Experiments find that AlPO4(H2O)2 (metavariscite) has a density of 2.53 g/cm³.
Experiment gives Sm3Fe5O12 (Ia-3d, garnet) a density of 6.24 g/cm³.
Experiment gives K1.40Sn2.20Bi7.40Se14 (calculated from X-ray cell) a density of 6.732 g/cm³.
Experiment gives Se (gray, 293 K) a density of 4.792 g/cm³.
Experiments find that SbF3 (Ama2) has a density of 4.38 g/cm³.
Experiment gives TiBr2 (P-3m1, CdI2 type) a density of 4.66 g/cm³.
Experiments find that Pb (extrapolated to 0 K, 0 K) has a density of 11.599 g/cm³.
Experiment gives AcF3 (LaF3 type) a density of 7.88 g/cm³.
Experiments find that SmGaSb2 (orthorhombic, calculated from lattice parameters) has a density of 7.467 g/cm³.
Experiment gives NaClO3 (cubic, 298 K) a density of 2.485 g/cm³.
Experiments find that Mg2SiO4 (forsterite, theoretical, from X-ray diffraction, 298 K) has a density of 3.214 g/cm³.
Experiments find that Ca3Fe2(SiO4)3 (andradite, natural gem mineral) has a density of 3.84 g/cm³.
Experiment gives Na3Bi (P63/mmc, Na3As type) a density of 3.7 g/cm³.
Experiment gives K3Na(SO4)2 (aphthitalite) a density of 2.7 g/cm³.
Experiments find that Ca5Si2O7(CO3)2 (P21/c, tilleyite) has a density of 2.84 g/cm³.
Experiment gives U3O8 (298 K) a density of 8.3 g/cm³.
Experiments find that SrFe0.5Os0.5O3 (perovskite, from unit-cell volume) has a density of 7.1 g/cm³.
Experiments find that RhF6 (293 K) has a density of 3.13 g/cm³.
Experiments find that SnF4 (I4/mmm, tetragonal) has a density of 4.78 g/cm³.
Experiments find that Al9Co2Sr (P6/mmm) has a density of 3.49 g/cm³.
Experiments find that NaCa2Si3O8(OH) (pectolite, specific gravity of mineral) has a density of 2.86 g/cm³.
Experiments find that MgSO3(H2O)3 (orthorhombic, calculated from unit cell) has a density of 2.117 g/cm³.
Experiments find that PtTe2 (P-3m1, moncheite) has a density of 10.16 g/cm³.
Experiment gives TiO (Fm-3m, cubic NaCl type) a density of 4.88 g/cm³.